Values from experiment

[experimental] Cu2O (1s state, yellow series, low temperature): exciton binding energy = 0.133 eV
[experimental] Cu2O: exciton binding energy = 0.137 eV